Laboratory data

Task: give the experimental result for Cu0.8045Zn0.1955 (293 K).
Answer: resistivity 5.19 μΩ cm

Q: What resistivity has been measured for Ti (P63/mmc, α (hcp), commercially pure, 293 K)?
A: 48.2 μΩ cm.

Q: What resistivity has been measured for Au0.265Pd0.735 (40 wt% Au, 100 K)?
A: 19.4 μΩ cm.

Task: give the experimental result for Cu2GeTe3 (conductivity, metallic, 298 K).
Answer: resistivity 714.3 μΩ cm

Q: What resistivity has been measured for Pt0.95Ir0.05 (polycrystal, annealed wire, nominal 5% Ir, 293 K)?
A: 18.9 μΩ cm.

Q: What resistivity has been measured for Al (100 K)?
A: 0.476 μΩ cm.

Task: give the experimental result for MgZn (polycrystal, electrical conductivity, deformed sample, 313 K).
Answer: resistivity 35.088 μΩ cm

Q: What resistivity has been measured for Cs2Pt(CN)4(FHF)0.39 (I4/mcm, conductivity along Pt chain, 298 K)?
A: 625 μΩ cm.